When Mg2Al4Si5O18 (at 589 nm, cordierite, orthorhombic) is measured, the refractive index is 1.549.
Researchers measured Al2O3 (transparent range) and found that its refractive index is 1.76.
When Al2(PO4)(VO4)(H2O)8 (at 589 nm, schoderite, greatest principal value) is measured, the refractive index is 1.565.
Researchers measured Mg5Al5Si6O21(OH)7 (at 589 nm, pumpellyite, middle principal value) and found that its refractive index is 1.6825.